{"formula": "ZnS (negative minimum of expansion, 28 K)", "source": "measured", "linear thermal expansion coefficient [10⁻⁶/K]": -0.32}
{"formula": "TiO2", "source": "measured", "linear thermal expansion coefficient [10⁻⁶/K]": 8.5}
{"formula": "Zr(MoO4)2 (cubic, 298 to 673 K)", "source": "measured", "linear thermal expansion coefficient [10⁻⁶/K]": -4.337}
{"formula": "VC0.87 (mean linear coefficient)", "source": "measured", "linear thermal expansion coefficient [10⁻⁶/K]": 9}